{"formula": "Co2P (298 K)", "source": "lab-measured", "formation enthalpy [kJ/mol]": -188}